Pb (listed as specific gravity) | experimental | density 11 g/cm³
CuSnCrS4 (cubic, calculated from X-ray lattice parameter) | experimental | density 4.6 g/cm³
Sn2P2S6 (monoclinic, second modification) | experimental | density 3.6 g/cm³
CuYbPbSe3 (orthorhombic, calculated from X-ray cell) | experimental | density 8 g/cm³
BN (ceramic, true density, 98% pure) | experimental | density 2.2 g/cm³
ErSF (P4/nmm, tetragonal PbFCl type) | experimental | density 7.6 g/cm³
PrSi (Pnma, FeB type, X-ray density) | experimental | density 5.8 g/cm³
Te (298 K) | experimental | density 6.2 g/cm³
V (X-ray density, 298 K) | experimental | density 6.1 g/cm³
LaCl3 (given as specific gravity) | experimental | density 3.8 g/cm³
SrF2 (Fm-3m, CaF2 type) | experimental | density 4.2 g/cm³
Lu3Al5O12 (Ia-3d, garnet, Ce-doped, 1-3 at%) | experimental | density 6.7 g/cm³
K3Pr(SO4)3 (298 K) | experimental | density 3.3 g/cm³
LaMnO3 (Pnma, orthorhombic perovskite, 0.02% Mn4+, from lattice constants) | experimental | density 6.6 g/cm³
TaSi2 (hexagonal, X-ray density) | experimental | density 9.1 g/cm³
Fe3(AsO4)2(H2O)8 (P-1, symplesite) | experimental | density 3 g/cm³
Fe5HO8(H2O)4 (ferrihydrite) | experimental | density 4 g/cm³
Os (printed as specific gravity) | experimental | density 22 g/cm³
Na2H2P2O6(H2O)6 (monoclinic) | experimental | density 1.8 g/cm³
BaSO4 (barite, 298 K) | experimental | density 4.4 g/cm³
P (yellow, 293 K) | experimental | density 1.8 g/cm³
Pb3CuCl2O2(OH)2 (P21/m, chloroxiphite, X-ray density from cell) | experimental | density 7.1 g/cm³
Fe3Al2(SiO4)3 (almandine) | experimental | density 4.3 g/cm³
GaAs (F-43m, sphalerite) | experimental | density 5.4 g/cm³